CdTe (condition labelled I, undefined, for In, 773 to 1123 K) | measured | activation energy of diffusion 2.2 eV
InSb (for Cd, 715 to 792 K) | measured | activation energy of diffusion 0.52 eV
Fe (bcc, for Fe) | measured | activation energy of diffusion 2.6 eV
SiC (P63mc, 6H, for Ga, 2323 to 2573 K) | measured | activation energy of diffusion 5.5 eV
Ti (Im-3m, β, above about 1200 C, for Ag) | measured | activation energy of diffusion 1.9 eV
Si (low dopant concentration, for P) | measured | activation energy of diffusion 3.7 eV
Mo (for N, 1473 to 2273 K) | measured | activation energy of diffusion 1.1 eV
GaAs (donor dopant, for Se) | measured | activation energy of diffusion 4.2 eV
Cu (fcc, for D, 723 to 1073 K) | measured | activation energy of diffusion 0.38 eV
Ta (for O, 312 to 425 K) | measured | activation energy of diffusion 1.1 eV
V (Im-3m, bcc, for V, 997 to 1915 K) | measured | activation energy of diffusion 3.2 eV
Fe (Im-3m, α, for N) | measured | activation energy of diffusion 0.78 eV
InSb (for Sb, 673 to 773 K) | measured | activation energy of diffusion 1.9 eV
GaAs (atomic Si, for Si) | measured | activation energy of diffusion 2.5 eV
W (bcc, for W) | measured | activation energy of diffusion 6.5 eV
SiO2 (amorphous, for He, 573 to 1273 K) | measured | activation energy of diffusion 0.29 eV
AgCl (for Li, 523 to 673 K) | measured | activation energy of diffusion 1 eV
Mg (for Mg) | measured | activation energy of diffusion 1.4 eV
GaAs (n+ Si-doped, hydrogen-implanted, post-implantation annealing, for H) | measured | activation energy of diffusion 0.62 eV
Si (atomic hydrogen, from high-temperature data, for H) | measured | activation energy of diffusion 0.48 eV
Fe (fcc, for Mn) | measured | activation energy of diffusion 2.9 eV
SiO2 (amorphous, second of two listed sets, D0 1.52e-7 cm2/s, for Au) | measured | activation energy of diffusion 2.1 eV
Ge (for Zn) | measured | activation energy of diffusion 2.7 eV
Sn (I41/amd, white tin (tetragonal), for Sn, along c) | measured | activation energy of diffusion 1.1 eV